Laboratory data

Task: give the experimental result for NiSi2.
Answer: resistivity 50 μΩ cm

Task: give the experimental result for Mo (bulk metal).
Answer: resistivity 5 μΩ cm

Task: give the experimental result for Co2CrAl (Fm-3m, polycrystal, L2_1, annealed 1100 K).
Answer: resistivity 57 μΩ cm

Task: give the experimental result for Cu (conductivity, rod, 291 K).
Answer: resistivity 1.75 μΩ cm